Laboratory data

composition	Curie temperature (measured) [K]
CuCr2Se3.6Br0.4	375
Sr2FeReO6	400
(Pd0.75Ag0.25)0.99Fe0.01 (polycrystal)	6
Lu2Co17	1160
Fe3(PO4)2(H2O)4 (P21/c, ludlamite)	15
Ba0.5La0.5CoO3	200
Y3CoNi12B2	106
Au0.8Fe0.2 (approximate)	210
Mn3O4 (spinel)	42
Fe80P12.5C7.5 (amorphous)	586
Co2HfAl (Fm-3m, L2_1)	193
Pd0.9Fe0.1 (approximate, disordered solid solution)	260